Reported measurements

Researchers measured Nb (approximate) and found that its melting point is 2740 K. Researchers measured Fe2O3 (hematite) and found that its melting point is 1840 K. When SrSO4 (I) is measured, the melting point is 1880 K. When ZrB2 is measured, the melting point is 3500 K. Researchers measured HCl (solid) and found that its melting point is 159 K. Researchers measured KReO4 (I41/a, scheelite) and found that its melting point is 823 K. Researchers measured Fe2SiO4 (orthorhombic) and found that its melting point is 1470 K. When MgBr2 (CdI2 type) is measured, the melting point is 984 K. When BaTiSiO5 is measured, the melting point is 1670 K. When AlN is measured, the melting point is 3020 K. When Bi is measured, the melting point is 546 K. Researchers measured B4C (hexagonal) and found that its melting point is 2720 K.